Laboratory data

As measured, CaSO4 (anhydrite (insoluble)) is found to have a standard entropy of 106.69 J/(mol K).
As measured, CoAs (modderite, 298.15 K) is found to have a standard entropy of 59 J/(mol K).
S (298 K) was studied experimentally, and its standard entropy equals 32.054 J/(mol K).
Ca4Al2(SO4)(OH)12(H2O)6 (AFm, 298 K) was studied experimentally, and its standard entropy equals 791.6 J/(mol K).
MgSO4(H2O)6 (298 K) was studied experimentally, and its standard entropy equals 352 J/(mol K).
FeBr3 (R-3, 298 K) was studied experimentally, and its standard entropy equals 173.6 J/(mol K).
Ca3MgSi2O8 (merwinite, 298 K) was studied experimentally, and its standard entropy equals 253.1 J/(mol K).
AlOCl (298 K) was studied experimentally, and its standard entropy equals 54.4 J/(mol K).
La2Mg3(NO3)12(H2O)24 (298 K) was studied experimentally, and its standard entropy equals 2195 J/(mol K).
LiB3O5 (orthorhombic, 298 K) was studied experimentally, and its standard entropy equals 96.2 J/(mol K).
Hg2Cl2 (I4/mmm, calomel, 298 K) was studied experimentally, and its standard entropy equals 192.4 J/(mol K).
As measured, CuO (298 K) is found to have a standard entropy of 42.6 J/(mol K).
As measured, Ho (P63/mmc, A3 (hexagonal), 298 K) is found to have a standard entropy of 75.19 J/(mol K).
AlB2 (298.15 K) was studied experimentally, and its standard entropy equals 34.73 J/(mol K).
As measured, NpC0.91 (298 K) is found to have a standard entropy of 72.2 J/(mol K).
As measured, SrS (Fm-3m, B1, 298 K) is found to have a standard entropy of 68.2 J/(mol K).